Values from experiment

[lab-measured] Ca4Mn6Si4O16(OH)8(H2O)18 (kittatinnyite, directly measured, natural mineral): density = 2.6 g/cm³
[lab-measured] Cd (hexagonal, 298 K): density = 8.6 g/cm³
[lab-measured] GaS (P63/mmc, hexagonal): density = 3.8 g/cm³
[lab-measured] CaHAsO4(H2O) (haidingerite): density = 3 g/cm³
[lab-measured] UO2 (Fm-3m, CaF2 type): density = 11 g/cm³
[lab-measured] ZrO2 (P42/nmc, tetragonal): density = 6.1 g/cm³
[lab-measured] Ca3Si(OH)6(CO3)(SO4)(H2O)12 (P63, thaumasite, calculated from unit cell): density = 1.9 g/cm³
[lab-measured] Tm2S3 (Pnma, III, Sb2S3 type, directly measured density): density = 6.8 g/cm³
[lab-measured] Ti (polycrystal, commercially pure, wrought, 298 K): density = 4.5 g/cm³
[lab-measured] MnSO4(H2O)5 (triclinic, 287.7 K): density = 2.1 g/cm³
[lab-measured] Ce2(SO4)3(H2O)9 (P63/m): density = 2.8 g/cm³
[lab-measured] Ti2SnC (211 MAX phase, theoretical density from lattice parameters): density = 6.4 g/cm³
[lab-measured] CsCdBr3 (P63/mmc, hexagonal): density = 4.8 g/cm³
[lab-measured] Dy2Cu(SO4)2(OH)4 (P21/c, calculated from X-ray cell): density = 4.8 g/cm³
[lab-measured] NiAs (nickeline): density = 7.8 g/cm³
[lab-measured] Pb2O3 (P21/c, monoclinic): density = 9.9 g/cm³